| Compound | Forbidden gap (eV) |
|---|---|
| PrFe₄As₁₂ | 0 |
| As | 0.3 |